{"formula": "BaAl2Si2O8 (celsian)", "source": "experimental", "monoclinic angle β [°]": 115.2}
{"formula": "Hg6Si2O7 (edgarbaileyite)", "source": "experimental", "monoclinic angle β [°]": 111.73}
{"formula": "CaAl2Si2O8 (monoclinic (pseudo-hexagonal))", "source": "experimental", "monoclinic angle β [°]": 92.05}
{"formula": "Ca6Si6O17(OH)2 (xonotlite)", "source": "experimental", "monoclinic angle β [°]": 90.36}
{"formula": "Ag6(B12O18(OH)6)(H2O)3", "source": "experimental", "monoclinic angle β [°]": 112.1}
{"formula": "CsV(P2O7)", "source": "experimental", "monoclinic angle β [°]": 104.82}
{"formula": "KAl(BP2O8(OH)) (monoclinic)", "source": "experimental", "monoclinic angle β [°]": 102.89}
{"formula": "Cu2Se (monoclinic)", "source": "experimental", "monoclinic angle β [°]": 90.38}
{"formula": "Mn3(PO4)2(OH)2(H2O)4 (bermanite)", "source": "experimental", "monoclinic angle β [°]": 110.5}
{"formula": "Th(SO4)2(H2O)8", "source": "experimental", "monoclinic angle β [°]": 93}
{"formula": "AmB9O13(OH)4(H2O)", "source": "experimental", "monoclinic angle β [°]": 90.073}
{"formula": "Cu3(OH)2(CO3)2 (azurite, 298 K)", "source": "experimental", "monoclinic angle β [°]": 92.45}